composition	diffusion coefficient (measured) [cm²/s]
Si (some tabulated values extrapolated from lower temperatures, for C, 1473 K)	3.3e-11
La0.9Sr0.1CoO3 (tracer, oxygen-deficient (3-delta), pO2 4.5 kPa, for O, 1173 K)	3e-09
Al2O3 (polycrystal, MgO-saturated, oxygen fugacity about 1e4 Pa, for Al, 1623 K)	3.8e-14
Fe3C (cementite, for N, 823 K)	4.8e-11
In (for In, 428.65 K)	1.14e-09